Laboratory data

## NaBH4 (cubic, 298 K)
Measured results
formation enthalpy: -183.3 kJ/mol

## WO2Cl2 (Immm, 298.15 K)
Measured results
formation enthalpy: -780.3 kJ/mol

## TmN (Fm-3m, rock salt)
Measured results
formation enthalpy: -334 kJ/mol

## KI (Fm-3m, B1, 298 K)
Measured results
formation enthalpy: -327.5 kJ/mol